Experimental results

In the laboratory, Y2Mo2O7 (Fd-3m, polycrystal, pyrochlore, approximate) shows a unit cell of a = 10.2 Å. According to lab measurements, Sr2RuO4 (I4/mmm, K2NiF4 type, 295 K) has a unit cell of a = 3.871 Å, c = 12.74 Å. According to lab measurements, Ce (cubic) has a unit cell of a = 5.16 Å. In the laboratory, Ca6Si6O17(OH)2 (xonotlite) shows a unit cell of a = 17.032 Å, b = 7.363 Å, c = 7.012 Å. In the laboratory, AlPO4 (C30 type) shows a unit cell of a = 5.01 Å. According to lab measurements, W2C (hexagonal) has a unit cell of a = 3.001 Å. In the laboratory, CePd0.2Ga3.8 (I4/mmm, BaAl4 type) shows a unit cell of a = 4.343 Å, c = 10.223 Å. According to lab measurements, WV2O6 (P42/mnm, powder, trirutile) has a unit cell of a = 4.629 Å, c = 8.912 Å.